Reported measurements

formula, source, spin-wave stiffness [meV Å²]
Fe80P13C7 (amorphous), experimental, 98